[measured] GaAs (F-43m, zincblende, diffusion through SiO2 films, for Te, 1273 K): diffusion coefficient = 1e-13 cm²/s
[measured] Ni92.7Si4.5B2.8 (amorphous, apparent, charging current 1.25 mA/cm2, for H, 298 K): diffusion coefficient = 7e-11 cm²/s